Measured properties

La0.58Sr0.4Co0.2Fe0.8O3 (ceramic, oxygen-deficient, 98.5% dense, 293 to 1273 K) | experimental | linear thermal expansion coefficient 16.9 10⁻⁶/K
CuCN (along the M-CN chains, along chain direction, 90 to 490 K) | experimental | linear thermal expansion coefficient -32.1 10⁻⁶/K
ThO2 (293 K) | experimental | linear thermal expansion coefficient 7.6 10⁻⁶/K
Fe3Al (Fm-3m, DO3, nominal Fe3Al, alloy listed with about 2.5 wt% Cr and 1 wt% Nb) | experimental | linear thermal expansion coefficient 11.5 10⁻⁶/K